composition	superconducting temperature (experimental) [K]
In0.94Pb0.06	3.9
YBa2Cu2.75Ni0.25O7 (ceramic, nominal composition, oxygen content 7-delta)	68
NbRuSi (oI36 (FeTiSi type))	2.65
Ti0.70Nb0.25Mo0.05 (annealed 1100 C, quenched, cold drawn 99.9%; nominal composition)	7.4
Nb0.37Ta0.63	5.31
TmNi2B2C	10.8
Rb2KC60 (fcc, sample 1 of 2, nominal composition)	24.4
HfNbTaTiV (bcc)	4.37
KHgC12 (stage 3)	1.94
YBa2Cu3O7 (Y-123, optimally doped)	92.2
Hg (rhombohedral)	4.17
Ru (hexagonal)	0.47
CaTl3 (Pm-3m, L1_2)	2
HoNi2B2C (approximate; reenters normal state near 5 K)	9
Bi1.6Pb0.4Sr1.6La0.4CuO6 (Bi-2201, annealed in N2, nominal oxygen content)	32
La1.76Sr0.24CuO4 (Pbcm, oxygen-deficient)	5